Reported measurements

In the laboratory, S (heat of atomization) shows a cohesive energy of 279 kJ/mol.
In the laboratory, Ba (standard enthalpy of atomisation, not 0 K energy) shows a cohesive energy of 178 kJ/mol.
In the laboratory, Ga (heat of sublimation) shows a cohesive energy of 272 kJ/mol.
According to lab measurements, Tm (standard enthalpy of formation of the gas, 298.15 K) has a cohesive energy of 232 kJ/mol.
In the laboratory, Zr (standard enthalpy of atomisation, 298 K) shows a cohesive energy of 609 kJ/mol.
According to lab measurements, Tb (enthalpy of atomization from standard state, 298 K) has a cohesive energy of 389 kJ/mol.